[experimental] Al18B4O33 (whisker): density = 2.93 g/cm³
[experimental] PbAs2S4 (sartorite): density = 4.98 g/cm³
[experimental] PH4I (90 K): density = 2.878 g/cm³
[experimental] HfB (cubic): density = 12.8 g/cm³
[experimental] Na5Al3(AsO3(OH))4(AsO2(OH)2)2(SO4)2(H2O)4 (juansilvaite, calculated from X-ray cell): density = 3.005 g/cm³
[experimental] ZnSO4(H2O)6 (C2/c, monoclinic): density = 2.074 g/cm³
[experimental] C (diamond, theoretical density): density = 3.52 g/cm³
[experimental] C (amorphous, film, tetrahedral amorphous carbon (ta-C)): density = 3.26 g/cm³
[experimental] HgTe (coloradoite, cubic, 298 K): density = 8.085 g/cm³
[experimental] AgHgSI (high-temperature orthorhombic, X-ray density): density = 6.7 g/cm³
[experimental] K8In8Ge5As17 (monoclinic, calculated from X-ray cell): density = 4.444 g/cm³
[experimental] Li2CdGeSe4 (orthorhombic, calculated from X-ray cell): density = 4.357 g/cm³
[experimental] Dy (hexagonal, 298 K): density = 8.556 g/cm³
[experimental] ThO2 (thorianite, mineral specific gravity): density = 9.7 g/cm³
[experimental] MnO: density = 5.3 g/cm³
[experimental] XeF6 (III): density = 3.82 g/cm³
[experimental] Ni3Sn4: density = 8.64 g/cm³
[experimental] CrB (Cmcm, CrB type): density = 6.05 g/cm³
[experimental] SiO2 (W-silica (fibrous), 298 K): density = 1.97 g/cm³
[experimental] In2B(PO4)3 (hexagonal, calculated from X-ray cell): density = 3.901 g/cm³
[experimental] Cu3AsS4 (lusonite, natural mineral, 298 K): density = 4.478 g/cm³
[experimental] Mn2SnS4 (tetragonal, calculated from X-ray cell): density = 4.15 g/cm³
[experimental] Co2SiO4 (orthorhombic): density = 4.68 g/cm³
[experimental] Li (printed as specific gravity): density = 0.534 g/cm³
[experimental] Mg2(UO2)(CO3)3(H2O)18 (bayleyite): density = 2.05 g/cm³
[experimental] MgCO3 (R-3c, calcite type, X-ray density, 298 K): density = 3.009 g/cm³
[experimental] NbS4 (amorphous, mechanochemically prepared powder): density = 3.38 g/cm³
[experimental] Al2SiO5 (P-1, kyanite, natural mineral, given as specific gravity): density = 3.6 g/cm³
[experimental] KCN (cubic, 298 K): density = 1.55 g/cm³
[experimental] K2SO4 (arcanite, 298 K): density = 2.663 g/cm³
[experimental] B (β, rhombohedral): density = 2.35 g/cm³
[experimental] Zn (P63/mmc, hcp, solid at melting point, 692.65 K): density = 6.83 g/cm³